According to lab measurements, Ga2S3 (cubic) has a standard entropy of 161 J/(mol K).
According to lab measurements, NaH2PO4 (298 K) has a standard entropy of 127 J/(mol K).
According to lab measurements, Ba(ClO4)2 (298.15 K) has a standard entropy of 249 J/(mol K).
According to lab measurements, V4O7 (298 K) has a standard entropy of 211.43 J/(mol K).
In the laboratory, GeO2 (cII (low-temperature form), 298.15 K) shows a standard entropy of 39.71 J/(mol K).
According to lab measurements, LuF3 (orthorhombic) has a standard entropy of 96 J/(mol K).
In the laboratory, CoF3 shows a standard entropy of 94.56 J/(mol K).
According to lab measurements, H2SiO3 (298 K) has a standard entropy of 134 J/(mol K).
According to lab measurements, Cr (298 K) has a standard entropy of 23.5 J/(mol K).
In the laboratory, Be(OH)2 (298 K) shows a standard entropy of 50 J/(mol K).
In the laboratory, Cu0.4Tl4.6Te3 (298 K) shows a standard entropy of 449 J/(mol K).
According to lab measurements, CuSO4(H2O) (298 K) has a standard entropy of 145.1 J/(mol K).
According to lab measurements, KAl3Si3O10(OH)2 (muscovite, Al/Si ordered, 298.15 K) has a standard entropy of 287.7 J/(mol K).
In the laboratory, PuO1.5 (hexagonal, 298 K) shows a standard entropy of 81.5 J/(mol K).
In the laboratory, MgCO3 (298 K) shows a standard entropy of 65.09 J/(mol K).
According to lab measurements, LiCl (cubic, 298 K) has a standard entropy of 59.3 J/(mol K).
In the laboratory, UO3 (α, 298 K) shows a standard entropy of 99.48 J/(mol K).
According to lab measurements, KCl (cubic) has a standard entropy of 82 J/(mol K).
According to lab measurements, CaH2 (Pnma, 298 K) has a standard entropy of 42 J/(mol K).
According to lab measurements, Se (black, hexagonal, 298 K) has a standard entropy of 42.44 J/(mol K).
According to lab measurements, Ni0.88Se (298 K) has a standard entropy of 67.8 J/(mol K).
In the laboratory, HgI2 (red, tetragonal, 298 K) shows a standard entropy of 176.6 J/(mol K).
According to lab measurements, ZrCl3 (P-3m1, trigonal, 298 K) has a standard entropy of 145.6 J/(mol K).
In the laboratory, CaSO3(H2O)2 (hexagonal) shows a standard entropy of 184 J/(mol K).